Values from experiment

| compound | defect level above the valence band [eV], lab-measured |
|---|---|
| GaAs (simple acceptor, ionization energy, for C) | 0.03 |
| Si (donor, substitutional, one of two donor levels, for Co) | 0.23 |
| Ge (acceptor, for B, 10 K) | 0.0105 |
| GaAs (deep acceptor, one of two Fe levels, for Fe) | 0.37 |
| Si (acceptor, shallow, for In) | 0.157 |
| AlN (acceptor, Mn 3+/2+, for Mn) | 2.6 |
| Si ((+/0) transition, approximate, 40 MeV Si ion irradiated PNP transistor, for divacancy) | 0.2 |
| Ge (substitutional Cu, level H1, p-type, for Cu) | 0.04 |
| Ge (first acceptor level, Cu-, for Cu) | 0.04 |
| GaAs (bulk, Cr2+ level, for Cr, 6 K) | 0.67 |
| GaAs (acceptor, second of two levels, for Ag) | 0.238 |
| Ge (acceptor, approximate value, for Ga) | 0.01 |
| SiC (acceptor, optical activation energy, approximate, for B) | 0.7 |
| ZnTe (film, acceptor, Zn site, from e-A luminescence line with gap taken as 2.394 eV, for Cu, 4.5 K) | 0.161 |
| Si (for Pb) | 0.37 |
| Si (acceptor, upper of two levels, for Zn) | 0.56 |
| GaAs (acceptor, Cu-related centre, <100> oriented, for Cu) | 0.156 |
| Si (donor, probably interstitial, activation energy, for W) | 0.4 |
| Si (donor, hole trap in p-type, for Co) | 0.23 |
| GaAs (deep acceptor level, for Ni) | 0.35 |
| Ge (acceptor, first level, for Cu) | 0.04 |
| GaAs (degenerate Ge-doped n-type layers grown from gold-rich melt, for Au-Ge complex) | 0.16 |
| Si (acceptor, substitutional, for Ga) | 0.07 |
| Si (lower acceptor level of double acceptor, for Zn) | 0.31 |
| SiC (P63mc, 6H, acceptor, first of two levels, thermal ionisation energy, for Sc) | 0.24 |
| InP (acceptor, for C) | 0.041 |
| Si (acceptor, first level (Zn-), for Zn) | 0.31 |
| GaP (F-43m, zincblende, acceptor, Ga site, for Be) | 0.0566 |
| Si (triple acceptor, first level, for Cu) | 0.24 |
| Ge (first acceptor, Au- state, substitutional, for Au) | 0.15 |
| Ge (acceptor, substitutional, ionization energy, for In) | 0.011 |
| GaN (P63mc, wurtzite, acceptor, Ga site, for Hg) | 0.41 |